| formula | Vickers hardness [GPa], measured |
|---|---|
| B (β (rhombohedral)) | 45 |
| TiB2 (ceramic, hot-pressed at 1800 C, 97.8% dense, 573 K) | 13.9 |
| B2O3 (amorphous) | 2 |
| CaCO3 (R-3c, calcite) | 1 |
| BeO (298 K) | 10.8 |
| Cu (Fm-3m, soft annealed) | 0.5 |
| As2Se3 (amorphous) | 1.3 |
| (MgO)(Al2O3)1.06 (Fd-3m, ceramic, spinel, undoped, 102 nm grains, density 3.49 g/cm3, not fully dense) | 14.3 |
| Ni52Mn16Fe8Ga24 (austenite, 50 N load, 298 K) | 6.4 |
| Al2Cu (θ, 298 K) | 6 |
| Al6Si2O13 (ceramic, mullite, as received, load 9.80 N) | 11.9 |
| SiC (ceramic, sintered with Al2O3 additive, commercial beta-SiC powder, 298 K) | 24 |
| Cu50Zr50 (amorphous, 293 K) | 5.69 |
| Al2O3 (rhombohedral, 293 K) | 18.73 |
| MoO3 | 0.8 |
| TiB2 (film, approximate composition, DC magnetron sputtered, 5 um on WC/Co, 0.5 N load) | 34 |
| BN (cubic) | 44 |
| C (Fd-3m, (011) face, diamond, natural, indent etched in KNO3 melt, not corrected for indenter elastic deformation) | 67 |
| (ZrO2)0.97(Y2O3)0.03 (ceramic, tetragonal, Y-TZP, 5.2 wt% Y2O3, typical value, 298 K) | 12.5 |
| BaF2 (298 K) | 0.7 |
| Pt (polycrystal, 99.99% pure, vacuum annealed 3 h at 1580 K, 873 K) | 0.47 |
| ReB2 | 22 |
| GaAs ((100) face, p-type, Zn-doped, load 0.05 N) | 5.61 |
| NaCl (Fm-3m, NaCl structure) | 0.21 |